Experimental results

When Mg0.2Mn0.8WO4 is measured, the Néel temperature is 10.5 K.